Reported measurements

Mo (bcc, 300 K) was studied experimentally, and its resistivity equals 5.78 μΩ cm. As measured, Mo2B5 (hexagonal) is found to have a resistivity of 25 μΩ cm. As measured, Pb (commercial purity, typical) is found to have a resistivity of 21 μΩ cm. Mg (600 K) was studied experimentally, and its resistivity equals 9.53 μΩ cm. As measured, Cu0.706Zn0.294 (70 wt% Cu, 100 K) is found to have a resistivity of 4.08 μΩ cm. As measured, Au (residual resistivity subtracted, 150 K) is found to have a resistivity of 1.04 μΩ cm. Al (573.2 K) was studied experimentally, and its resistivity equals 5.83 μΩ cm. Pu (δ′, high-temperature phase) was studied experimentally, and its resistivity equals 105 μΩ cm.